Laboratory data

Experiments find that O2 (solid) has a melting point of -218.8 °C.
Experiments find that Tl (β (bcc)) has a melting point of 300 °C.
Experiment gives InMnCl3 (β, incongruent) a melting point of 390 °C.
Experiments find that Ga2Pr has a melting point of 1470 °C.
Experiment gives CO2 (solid, triple point, 5.2 bar) a melting point of -56.58 °C.
Experiments find that ZrCl4 (under pressure, sublimes at 1 atm) has a melting point of 437 °C.
Experiments find that BrF5 (solid) has a melting point of -61.3 °C.
Experiment gives TiCo2 (TiCo2(c), Laves, incongruent) a melting point of 1235 °C.
Experiments find that CaTeO4 (approximate) has a melting point of 1000 °C.
Experiments find that Si (crystalline) has a melting point of 1412 °C.
Experiments find that CuO (under oxygen pressure) has a melting point of 1336 °C.
Experiment gives Hg8K (incongruent) a melting point of 70 °C.
Experiments find that Na2Cr2O7 has a melting point of 360 °C.
Experiment gives Na2GeO3 (monoclinic) a melting point of 1083 °C.
Experiments find that CsN3 (tetragonal) has a melting point of 326 °C.
Experiments find that FeO (approximate) has a melting point of 1370 °C.